Laboratory data

By experiment, one obtains for Pt ((111) face, bond energy per adsorbed atom, for N) a heat of adsorption of 127 kcal/mol.
By experiment, one obtains for Pt (polycrystal, low coverage, for CO, 298 K) a heat of adsorption of 32 kcal/mol.